Reported measurements

formula	core-level binding energy (experimental) [eV]
CdTe (film, 3d5/2, 2.4 um film, relative to Fermi level, for Cd)	405.1
Au (4f7/2, for Au)	83.93
MoO3 (film, orthorhombic, 1s, one of two fitted components, C 1s at 285.0 eV, for O)	531.6
Y2O3 (3d5/2, for Y)	157.1
Re (3d3/2, for Re)	1949
Hg2Cl2 (calomel, 4f7/2, ref Au 4f7/2 84.0 eV, for Hg)	100.1
Pb (film, 4f7/2, metallic component of partly oxidised ultrathin Pb film on Au, for Pb)	136.9
FeS (P4/nmm, powder, mackinawite, 2p3/2, for Fe)	707.25
Ba (3d5/2, for Ba)	780.8
Pd (4p, for Pd)	52
Ra (5d3/2, for Ra)	68
CrO2 (powder, 2p3/2, C 1s at 284.9 eV, chromate-contaminated commercial pigment, for Cr)	575.6
SiO2 (1s, may include charging shift, for Si)	1845.2
Cu (L1 edge (2s), for Cu)	1096.7
TiO2 (I41/amd, film, anatase, Ti 2p3/2, Ti4+, oxygen-deficient film, for Ti)	458
CeO2 (Fm-3m, fluorite, 3d3/2, u component, for Ce)	901
Gd2O3 (1s, referenced to C 1s at 285.0 eV, for O)	529.3
Pr (O1, for Pr)	38
Cu2O (2p3/2, for Cu, 300 K)	932.4
ZrC (C 1s, for C)	281.6
Nb2AsC (3d, for Nb)	202.1
Al2O3 (O 1s, oxide at Al/polymer interface, for O)	532.3
CdS (film, 2p, chemical bath film annealed in air, for S)	162
MoSi2 (2p, for Si)	99.56